Measured properties

composition	melting point (lab-measured) [K]
Tc	2487